Values from experiment

composition & method & refractive index \\
\hline
Nb2O5 (at 632.8 nm, P) & experiment & 2.5 \\
NaNO3 (R-3c, at 589 nm, soda-niter, along c) & experiment & 1.337 \\
Al(OH)3 (at 589 nm, gibbsite, single listed value) & experiment & 1.57 \\
ZnS (at 800 nm) & experiment & 2.32 \\
(K2S5O6)3(H2O)2 (at 589 nm, greatest principal value) & experiment & 1.658 \\
SrSO4 (at 589 nm, orthorhombic) & experiment & 1.622 \\
TlBr (film, at 24000 nm) & experiment & 2.32 \\
PbTe (at 1060 nm, 298 K) & experiment & 4.2 \\
RbClO4 (at 589 nm, orthorhombic, greatest principal value) & experiment & 1.4732 \\
BaSnO3 (at 1800 nm, melt-grown) & experiment & 1.92 \\
Bi (at 398.2 nm, bulk metal) & experiment & 1.26 \\
C (Fd-3m, at 546 nm, diamond) & experiment & 2.43 \\
BaCdBr4(H2O)4 (triclinic, yellow light, middle principal value) & experiment & 1.702 \\
BaTiO3 (at 1000 nm, along c) & experiment & 2.297 \\
LiAlSi2O6 (at 589 nm, spodumene, mean index) & experiment & 1.67 \\
LiK5Si2O7 (at 589 nm, greatest principal value) & experiment & 1.52 \\
BaSe (at 589 nm) & experiment & 2.26 \\
LiAlSi2O6 (at 589 nm, spodumene, natural mineral, sodium content unknown, greatest principal value) & experiment & 1.679 \\
KI (at 656.3 nm) & experiment & 1.6593 \\
CdS (at 625 nm, in the basal plane, 293 K) & experiment & 2.467 \\
Na2Al2Si3O10(H2O)2 (at 589 nm, natrolite, single mean value for anisotropic crystal) & experiment & 1.48 \\
Al(OH)3 (at 589 nm, nordstrandite, triclinic) & experiment & 1.58 \\
Gd2Ge2O7 (at 589 nm, greatest principal value) & experiment & 1.922 \\
NH4CrO3F (orthorhombic, greatest principal value) & experiment & 1.639 \\